Reported measurements

Experiments find that ZnSiAs2 (I-42d, chalcopyrite) has a density of 4.7 g/cm³.
Experiment gives C (amorphous, film, sputtered carbon, 5% sp3, hydrogen-free) a density of 2.2 g/cm³.
Experiments find that Pd (initial density of shock samples) has a density of 12 g/cm³.
Experiment gives P2O5 (O (orthorhombic)) a density of 2.7 g/cm³.